Measured properties

compound & method & linear thermal expansion coefficient [10⁻⁶/K] \\
\hline
Ni0.645Pd0.355 (well-annealed alloy, 50 wt% Ni, 293 K) & experiment & 13.2 \\
HfB2 (mean over a temperature range) & experiment & 5 \\